ZrB2 (P6/mmm) | measured | melting point 3517 K
H3PO2 | measured | melting point 299.7 K
KF | measured | melting point 1131 K
Ba | measured | melting point 998 K
Br2 (orthorhombic) | measured | melting point 265.95 K
Nb (bcc) | measured | melting point 2770 K
NdGaO3 | measured | melting point 1873 K
Sr (beta) | measured | melting point 1050 K
CdO | measured | melting point 1773 K
Dy (cubic) | measured | melting point 1682 K
Cs | measured | melting point 302 K
Kr (cubic closest-packed) | measured | melting point 117 K
Ca5(PO4)3F (P63/m, apatite, Nd-doped) | measured | melting point 1978 K
Mo | measured | melting point 2886 K
Ca (β) | measured | melting point 1124 K
Cs3Bi | measured | melting point 908 K
ClF3 (solid) | measured | melting point 193 K
P (cubic P4) | measured | melting point 317.29 K
Xe (solid, triple point) | measured | melting point 163 K
H2 (solid, normal H2 (75% ortho), under own vapour pressure) | measured | melting point 13.96 K
CaMoO4 | measured | melting point 1730 K
Mo5Si3 (I4/mcm, D8m) | measured | melting point 2453 K
CaWO4 | measured | melting point 1923 K
Li2O (Fm-3m, antifluorite) | measured | melting point 1705 K
SO3 (β) | measured | melting point 306 K
NiO | measured | melting point 2260 K
Hg (α, rhombohedral) | measured | melting point 234 K
Cr2O3 (hexagonal) | measured | melting point 2572 K
V5Si3 (I4/mcm, D8m) | measured | melting point 2283 K
SrB4O7 | measured | melting point 1267 K
SnTe (Fm-3m, NaCl type) | measured | melting point 1078 K
Tl2CO3 | measured | melting point 545.15 K